## TiO2 (P42/mnm, rutile)
Measured results
Knoop hardness: 880 kgf/mm²